Values from experiment

composition	band gap (experimental) [eV]
Al2O3 (α, direct, approximate)	8.3
AgGaS2 (I-42d, direct, absorption, 300 K)	2.64
Cd0.9Zn0.1Te (direct, 298 K)	1.57
GaInP2 (film, highly CuPt-ordered, order parameter about 0.5, exciton binding corrected, photoluminescence, 10 K)	1.88
PbI2 (2H, extrapolated from n = 2, 3 exciton lines, E perpendicular to c, exciton series limit, 4.5 K)	2.55
Bi (monolayer, planar honeycomb bonded to SiC(0001), topologically nontrivial gap)	0.8
GaAs (zincblende, 298 K)	1.42
Ag2O	1.3
GaTe (from n = 1, 2 exciton lines, exciton absorption series, 77 K)	1.8
ZnO (film, hexagonal, grown by ILGAR, (002) oriented)	3.38
PbTe (Fm-3m, rock-salt, direct, 300 K)	0.32
Si (indirect)	1.17